Experimental results

By experiment, one obtains for NaCl (at 94000 nm, rock salt, residual-ray band) a reflectance of 24.3 %.

By experiment, one obtains for PtAs2 (Pa-3, at 546 nm, sperrylite) a reflectance of 53.9 %.

By experiment, one obtains for MnO2 (P42/mnm, at 540 nm, pyrolusite, maximum reflectance orientation, in air) a reflectance of 31.4 %.

Measurements on PtS (at 700 nm, cooperite, natural, 1.5 wt% Pd, 0.8 wt% Ni, in the basal plane) yield a reflectance of 34.6 %.

Measurements on MnO2 (at 700 nm, pyrolusite, minimum) yield a reflectance of 18 %.

By experiment, one obtains for Si3N4 (amorphous, at 1240 nm) a reflectance of 11 %.

By experiment, one obtains for Fe2O3 (R-3c, at 370 nm, hematite, mean of natural grains, unpolarised, specular) a reflectance of 27.6 %.

Measurements on Au (film, at 600 nm, fresh vacuum-deposited surface) yield a reflectance of 91.9 %.

Measurements on FeTiO3 (R-3, at 600 nm, ilmenite, mean over natural grains, unpolarised, in air) yield a reflectance of 18.3 %.

Measurements on MgAl2O4 (Fd-3m, at 470 nm, spinel) yield a reflectance of 6.9 %.

By experiment, one obtains for KCl (at 63100 nm, reststrahlen peak maximum, 298 K) a reflectance of 88 %.

Measurements on Al (at 632 nm) yield a reflectance of 91 %.

By experiment, one obtains for Co (at 476.8 nm, along c) a reflectance of 61.8 %.

By experiment, one obtains for Ag (at 700 nm, polished surface) a reflectance of 95 %.

Measurements on NiTeSe (at 470 nm, kitkaite, along c) yield a reflectance of 52 %.

Measurements on Ag3SbS3 (R3c, at 580 nm, pyrargyrite, R2, higher of two polarised reflectances) yield a reflectance of 31.7 %.